Values from experiment

## Be (hcp, 293 K)
Measured results
resistivity: 3.8 μΩ cm

## Hf (hcp)
Measured results
resistivity: 35.5 μΩ cm

## Cr3C2
Measured results
resistivity: 75 μΩ cm

## Ta (900 K)
Measured results
resistivity: 40.1 μΩ cm

## Pd80Ge20 (amorphous, metallic glass)
Measured results
resistivity: 101 μΩ cm

## Cu (given as conductivity, 298 K)
Measured results
resistivity: 1.69 μΩ cm

## Ti (ideal part, residual resistivity subtracted, 298 K)
Measured results
resistivity: 43.7 μΩ cm

## Ti0.978Al0.022 (polycrystal, as-cast, 298 K)
Measured results
resistivity: 72.7 μΩ cm